Reported measurements

Measurements on Al2(PO4)(VO4)(H2O)8 (schoderite, monoclinic, calculated from X-ray cell) yield a density of 1.931 g/cm³.

By experiment, one obtains for YAlO3 (orthorhombic, Ce-doped scintillator) a density of 5.35 g/cm³.

Measurements on Cu3As (domeykite, hexagonal) yield a density of 8 g/cm³.

By experiment, one obtains for Cu2S (chalcocite, specific gravity of mineral) a density of 5.7 g/cm³.

Measurements on Te (grey) yield a density of 6.25 g/cm³.

Measurements on RbMnF3 yield a density of 4.356 g/cm³.

Measurements on TlBr (cubic, 298 K) yield a density of 7.56 g/cm³.

By experiment, one obtains for Ti0.615V0.385 (β) a density of 5.044 g/cm³.

By experiment, one obtains for ThSiO4 (huttonite) a density of 7.18 g/cm³.

Measurements on Te (hexagonal, 293 K) yield a density of 6.24 g/cm³.

By experiment, one obtains for Li0.483Al0.517 (Fd-3m, B32 (NaTl type)) a density of 1.727 g/cm³.

Measurements on NaFe9(PO4)6(OH)10(H2O)5 (kidwellite, monoclinic) yield a density of 3.04 g/cm³.

Measurements on Nb2C (β, hexagonal, X-ray density) yield a density of 7.85 g/cm³.

Measurements on ThO2 (theoretical density) yield a density of 9.86 g/cm³.

By experiment, one obtains for YbB6 a density of 5.45 g/cm³.

Measurements on P4N4F8 (monoclinic, 293 K) yield a density of 2.239 g/cm³.